Experimental results

By experiment, one obtains for CaMnBe2Si5O13(OH)2(H2O)2 (chiavennite) a unit cell of a = 8.729 Å, b = 31.326 Å, c = 4.903 Å.
Measurements on NdB4 (tetragonal MB4 type, 298 K) yield a unit cell of a = 7.22 Å, c = 4.102 Å.
Measurements on Cd(OH)Cl (CdI2 type) yield a unit cell of a = 3.66 Å, c = 10.27 Å.
By experiment, one obtains for AlN (P63mc, wurtzite, buried layer formed by nitrogen ion implantation into single-crystal Al) a unit cell of a = 3.09 Å, c = 4.97 Å.
By experiment, one obtains for Mg(NO3)2(H2O)6 a unit cell of a = 6.61 Å, b = 12.67 Å, c = 6.21 Å.
Measurements on KAlSiO4 (hexagonal) yield a unit cell of a = 27.06 Å, c = 8.57 Å.
By experiment, one obtains for NaAlSi2O6(H2O) (analcite) a unit cell of a = 13.68 Å.
By experiment, one obtains for GaMg (I41/a, GaMg type) a unit cell of a = 10.53 Å, c = 5.53 Å.
By experiment, one obtains for KCd4Ga5S12 (hexagonal axes, rhombohedral) a unit cell of a = 13.782 Å, c = 9.329 Å.
Measurements on SmCr2B6 (298 K) yield a unit cell of a = 6.571 Å, b = 8.306 Å, c = 3.102 Å.
Measurements on CdMg(CO3)2 (R-3, dolomite type) yield a unit cell of a = 4.777 Å, c = 15.641 Å.
By experiment, one obtains for BAsO4 (high-pressure trigonal, quartz type) a unit cell of a = 4.562 Å, c = 10.33 Å.